Experimental results

When Ga0.508In0.492P (film, GaP-like mode, partially ordered alloy, 298 K) is measured, the zone-centre LO phonon is 385.9 cm⁻¹.

When CdTe0.94Se0.06 (main mode of mixed crystal, 80 K) is measured, the zone-centre LO phonon is 169.5 cm⁻¹.

Researchers measured AlAs (approximate value, 298 K) and found that its zone-centre LO phonon is 404 cm⁻¹.

Researchers measured LiF and found that its zone-centre LO phonon is 662 cm⁻¹.

When InAs is measured, the zone-centre LO phonon is 238.6 cm⁻¹.

When CeO2 (Fm-3m, fluorite) is measured, the zone-centre LO phonon is 597 cm⁻¹.

Researchers measured Ga0.52In0.48P (F-43m, film, zincblende, GaP-like mode, random alloy) and found that its zone-centre LO phonon is 380 cm⁻¹.

When CdTe (F-43m, zincblende, 300 K) is measured, the zone-centre LO phonon is 170 cm⁻¹.